Measured properties

compound & method & bond length [Å] \\
\hline
Sn4OF6 (shortest bond at Sn2 site, for Sn-O) & experiment & 2.07 \\
BN (hexagonal (α), for B-N, in the basal plane) & experiment & 1.446 \\
PtBr2 (for Pt-Br) & experiment & 2.48 \\
MgI2 (6-coordinated, for Mg-I) & experiment & 2.94 \\